Experimental results

NaBi(MoO4)2 (scheelite type, along c) | measured | static permittivity 42
Si (high-resistivity substrate) | measured | static permittivity 11.9
NiSnO3 (ceramic, at 1 MHz, 293 K) | measured | static permittivity 10
SiC (table mostly at 300 K) | measured | static permittivity 9.6
Pb0.79La0.21Ti0.9475O3 (film, epitaxial sputtered film, nominal composition, 298 K) | measured | static permittivity 1300
PbTi0.392Zr0.539V0.049Cd0.01W0.01O3 (ceramic, poled, along poling axis, constant stress) | measured | static permittivity 610
Nd2BaZn0.8Cu0.2O5 (ceramic, at microwave frequency) | measured | static permittivity 20.7
Pb0.6Ca0.4Fe0.45Nb0.45Sn0.1O3 (ceramic, microwave frequency) | measured | static permittivity 142.6
CdTe (zincblende, clamped) | measured | static permittivity 9.4
LaBi4Ti3FeO15 (298 K) | measured | static permittivity 225
Pb0.93La0.07Zr0.638625Ti0.343875O3 (film, 1 kHz-1 MHz, low field) | measured | static permittivity 2100
H2O (ice, below 1 kHz, approximate) | measured | static permittivity 100
TiO2 (P42/mnm, ceramic, rutile, at 1 MHz, commercial ceramic, 298 K) | measured | static permittivity 85
NH4Br (solid, 293 K) | measured | static permittivity 7.1
YTiNbO6 (ceramic, at 8.2 GHz) | measured | static permittivity 19
GdBa2HfO5.5 (at 10 MHz, 300 K) | measured | static permittivity 20
CdS (P63mc, wurtzite, low frequency, along a) | measured | static permittivity 8.45
BaLa2Ti4O12 (ceramic, tungsten bronze type, microwave) | measured | static permittivity 109
K0.47Na0.47Ba0.06Nb0.94Zr0.003Ti0.057O3 | measured | static permittivity 1191
Si (diamond) | measured | static permittivity 11.6
PbIn0.135Mg0.1367Nb0.4083Ti0.32O3 (rhombohedral, poled along [111], single-domain 3m, along [111], 298 K) | measured | static permittivity 1180
Ba2NaNb5O15 (along Y) | measured | static permittivity 227
NaCl (at 100 Hz to 10 GHz, 298 K) | measured | static permittivity 5.9
BaTiO3 (film, approximate, at 1 kHz, evaporated film) | measured | static permittivity 200
SmTaTi0.5Zr0.5O6 (ceramic, at microwave frequency) | measured | static permittivity 29.7
ZrSiO4 (zircon, at about 100 MHz, in the basal plane) | measured | static permittivity 12.8
S (rhombic, at 1 kHz, along c, 298 K) | measured | static permittivity 4.4
RbCl (Fm-3m, B1, at 0.86 MHz) | measured | static permittivity 4.95
ZnTe | measured | static permittivity 9.3
Al2O3 (ceramic, commercial alumina substrate, microwave frequencies) | measured | static permittivity 9.8
(La0.6667TiO3)0.9(LaAlO3)0.1 (ceramic, perovskite, at microwave frequency) | measured | static permittivity 63
CaLa2Nd2Ti4O15 (ceramic, microwave frequency) | measured | static permittivity 42.3